NpF4 (monoclinic) was studied experimentally, and its unit cell equals a = 12.7 Å.
BaDy2S4 (CaFe2O4 type) was studied experimentally, and its unit cell equals a = 12.09 Å, b = 14.5 Å, c = 4.04 Å.
Cd3As2 (D5_9) was studied experimentally, and its unit cell equals a = 8.97 Å, c = 12.68 Å.
As measured, WB (I41/amd) is found to have a unit cell of a = 3.116 Å, c = 16.91 Å.